Measured properties

formula, source, activation energy of diffusion [eV]
"Ni (dilute solute, for Al)", experimental, 2.8
"UO2 (Fm-3m, fluorite, for U)", experimental, 5.6
"Si (interstitial diffusion, intrinsic Si, for Cr, 300 to 673 K)", experimental, 0.79
"CaF2 (Sm-doped, extrinsic region, for F)", experimental, 0.5
"Ni (Fm-3m, fcc, first term of two-exponential fit, for Ni, 879 to 1673 K)", experimental, 2.9
"Nb (bcc, dilute limit, for D)", experimental, 0.13
"Nb (α phase (H in solid solution), for H, 293 to 573 K)", experimental, 0.11
"ZnTe (Te-saturated crystals, for Te, 1023 to 1243 K)", experimental, 3.8